Some typical values of the band gap are 0 eV for IrMn3 and 0.7 eV for Mn15Si26.